Experimental results

| composition | static permittivity, measured |
|---|---|
| Al2O3 (ceramic, 99% alumina, 3.85 g/cm3, at MHz frequency) | 9.3 |
| TbTiTaO6 (ceramic, microwave frequency) | 36.8 |
| LiTaO3 (R3c, clamped, along a) | 41 |
| GaN (wurtzite, in the basal plane) | 9.5 |
| BaCO3 (witherite, at about 100 MHz, along a) | 7.77 |
| Ga2O3 | 10 |
| Bi2SrTa2O9 (ceramic) | 180 |
| Sr5Ce2Ti8O25 (ceramic, microwave frequency) | 143 |
| Bi0.47Na0.47Ba0.06TiO3 (ceramic, Co-doped, along poling axis, constant stress) | 1200 |
| BaTiO3 (tetragonal 4mm, along c, 303 K) | 106 |
| BaTiO3 (ceramic, poled ceramic, unclamped, along perpendicular to poling axis) | 1450 |
| LiCl (Fm-3m, rock-salt) | 11.3 |
| ZnGa2O4 (Fd-3m, ceramic, spinel) | 9.8 |
| KH2PO4 (at 10 kHz, along c, 298 K) | 20.5 |
| Pb0.98Ca0.02ZrO3 (ceramic) | 99 |
| SrTiO3 (ceramic, at 1 MHz, commercial ceramic, 298 K) | 206.5 |
| LiNbO3 (clamped, along plate thickness) | 39 |
| (Ba0.9Sr0.1)4.2Sm9.2Ti18O54 (ceramic, at microwave frequency) | 77 |
| Si (CMOS substrate, 10 ohm cm) | 11.9 |
| SiC (P63mc, 6H, from infrared, in the basal plane, 298 K) | 9.66 |
| Ba3ZnNb2O9 (ceramic, microwave frequency, sintered 1350 C/4 h) | 40 |
| Bi0.5Pb0.5Gd0.05Fe0.45Ti0.5O3 (ceramic, tetragonal perovskite, at 100 kHz, 298 K) | 151.44 |
| SiO2 (amorphous, 10^2 to 10^10 Hz, 298 K) | 3.78 |
| S (orthorhombic, at 170 Hz, along a) | 3.65 |
| Ca(Gd0.5Ta0.5)O3 (ceramic, at microwave frequency) | 27 |
| SrBi2Ta2O9 (Aurivillius, approximate value, 298 K) | 180 |
| RbHSO4 (at 100 kHz, along c, 298 K) | 10 |
| YSmBaZnO5 (ceramic, microwave frequency) | 15.8 |
| Eu2Zr3(MoO4)9 (ceramic, microwave frequency, sintered at 600 C) | 10.75 |
| BaTiO3 (ceramic, at 1 MHz, 293 K) | 1570 |
| K0.5Na0.5NbO3 (film, eps33, at 10 or 100 kHz) | 185 |
| Pb0.93La0.07(Zr0.65Ti0.35)0.9825O3 (ceramic) | 1850 |